formula & method & cohesive energy [kcal/mol] \\
\hline
Rh (heat of sublimation at 298 K, from vapour pressures, 298 K) & experiment & 133 \\
Pd (Fm-3m, ccp, enthalpy of atomization, 298 K) & experiment & 91 \\
Bi (corrected to 0 K, 0 K) & experiment & 48 \\
Al (enthalpy of atomization at 298.15 K, 298 K) & experiment & 78 \\
Ge (heat of atomization at 298 K, 298 K) & experiment & 90 \\
Po (enthalpy of formation of gaseous atoms at 298 K, 298 K) & experiment & 34 \\
C (heat of atomization from standard state, 298 K) & experiment & 171 \\
C (graphite, heat of sublimation to atoms at 0 K, 0 K) & experiment & 170 \\
In (enthalpy of atomization at 300 K, 300 K) & experiment & 57 \\
Mo (heat of vaporization to atoms) & experiment & 156 \\
Ni (enthalpy of atomization at 298 K, 298 K) & experiment & 103 \\
Co (enthalpy of formation of gaseous atoms, 298 K) & experiment & 102 \\